Measured properties

Ag (film, at 650 nm, fresh vacuum-deposited surface) | lab-measured | reflectance 98.3 %
Mg (at 590 nm, mean reflectance) | lab-measured | reflectance 93 %
Al (film, at 400 nm, freshly evaporated mirror coating) | lab-measured | reflectance 92.4 %
Ge (film, wavelengths above 5 um) | lab-measured | reflectance 39 %
Re (at 589 nm, abraded surface) | lab-measured | reflectance 57.6 %
InSb (at 2066 nm) | lab-measured | reflectance 36 %
Ag (at 316 nm) | lab-measured | reflectance 5 %
Al2Mg3 (at 435.5 nm) | lab-measured | reflectance 85 %